formula	quadrupole splitting (measured) [mm/s]
Li1.31FeS2 (powder, Fe site 1-2, for Fe)	1.24
Fe2Nb (polycrystal, ε, hexagonal Laves phase, site 1, majority Fe site, for Fe, 300 K)	0.38